Measurements on Cu (for Hg, 1053 to 1353 K) yield an activation energy of diffusion of 184 kJ/mol.
Measurements on Ti (polycrystal, β, low-energy term of two-exponential fit, for Ti, 1171 to 1813 K) yield an activation energy of diffusion of 130.6 kJ/mol.
Measurements on Ti (β, chemical diffusion, 0-10 at% Mo, for Mo, 1173 to 1573 K) yield an activation energy of diffusion of 138.6 kJ/mol.
Measurements on Fe (α, paramagnetic-state value, magnetic effect separated, for Fe) yield an activation energy of diffusion of 250.6 kJ/mol.
Measurements on Li (Im-3m, bcc, for Li) yield an activation energy of diffusion of 55.3 kJ/mol.
By experiment, one obtains for Cr0.84Fe0.16 (polycrystal, for Fe, 1313 to 1673 K) an activation energy of diffusion of 342.9 kJ/mol.
By experiment, one obtains for Gd (β (bcc), for Gd, 1549 to 1581 K) an activation energy of diffusion of 136.9 kJ/mol.
Measurements on Cu (for Be, 973 to 1348 K) yield an activation energy of diffusion of 195.94 kJ/mol.
By experiment, one obtains for Cd (chemical diffusion, dilute solute, for Hg, 429 to 475 K) an activation energy of diffusion of 82.1 kJ/mol.
Measurements on Al2O3 (R-3c, corundum, Y-doped, for O, along c, 1383 to 1903 K) yield an activation energy of diffusion of 590 kJ/mol.
Measurements on Co94Fe6 (1081 K to Curie temperature, for Fe) yield an activation energy of diffusion of 273.3 kJ/mol.
Measurements on Si (for Li) yield an activation energy of diffusion of 64 kJ/mol.
Measurements on Ni (chemical interdiffusion, 0-0.93 mol% Mo, for Mo, 1423 to 1673 K) yield an activation energy of diffusion of 288 kJ/mol.
By experiment, one obtains for Ni0.95W0.05 (chemical interdiffusion, for W, 1273 to 1589 K) an activation energy of diffusion of 304.5 kJ/mol.
By experiment, one obtains for ZnS (for Zn, 1210 to 1300 K) an activation energy of diffusion of 314 kJ/mol.
Measurements on Ni (self-diffusion via vacancies, approximate value, for Ni) yield an activation energy of diffusion of 284 kJ/mol.
By experiment, one obtains for Fe (α, chemical diffusion, dilute solute, for C, 313 to 623 K) an activation energy of diffusion of 80.2 kJ/mol.
Measurements on Pb (dilute, for Pt) yield an activation energy of diffusion of 42 kJ/mol.
By experiment, one obtains for Fe (bcc, for C) an activation energy of diffusion of 87.6 kJ/mol.
Measurements on Fe (bcc, for C) yield an activation energy of diffusion of 86 kJ/mol.
Measurements on Li (for In, 348 to 443 K) yield an activation energy of diffusion of 66.4 kJ/mol.
By experiment, one obtains for Y0.24Zr0.88O2.12 (Fm-3m, ceramic, cubic fluorite, sintered at 2200 C, for O) an activation energy of diffusion of 47.7 kJ/mol.
Measurements on Al2O3 (polycrystal, MgO-doped, extrinsic, lattice diffusion inferred from creep, for Al) yield an activation energy of diffusion of 577 kJ/mol.
Measurements on Fe (γ, for N, 1223 to 1623 K) yield an activation energy of diffusion of 168.6 kJ/mol.
Measurements on Co (for O, 1323 to 1573 K) yield an activation energy of diffusion of 241.2 kJ/mol.
By experiment, one obtains for Ca0.13Zr0.87O1.87 (Fm-3m, cubic fluorite, high-temperature regime, above 1430 C, for O) an activation energy of diffusion of 66.7 kJ/mol.
Measurements on Zr (Im-3m, β, for C, 1143 to 1523 K) yield an activation energy of diffusion of 133.1 kJ/mol.
By experiment, one obtains for Fe (Fm-3m, fcc, for Fe) an activation energy of diffusion of 284.12 kJ/mol.
By experiment, one obtains for Fe (1.1 mass% C, for C, 1200 to 1500 K) an activation energy of diffusion of 153 kJ/mol.
Measurements on Cu (for Zn, 878 to 1322 K) yield an activation energy of diffusion of 191 kJ/mol.
Measurements on Ni0.752Cr0.217Ti0.031 (for Cr, 1173 to 1573 K) yield an activation energy of diffusion of 249.1 kJ/mol.
Measurements on Cu (fcc, for Ag) yield an activation energy of diffusion of 194.37 kJ/mol.